The forbidden gap is 3.2 eV for BaCuSF and 10.8 eV for KF.